Laboratory data

[measured] ZrC0.94 (isotropic average from single-crystal stiffnesses; given for ZrC0.94 to ZrC0.89, 298 K): shear modulus = 172 GPa
[measured] MnO (manganosite, 298 K): shear modulus = 68.7 GPa
[measured] Pb (approximate, rounded average value): shear modulus = 5 GPa
[measured] ZrNiSn (polycrystal, half-Heusler, isotropic polycrystal, printed as c44): shear modulus = 75.1 GPa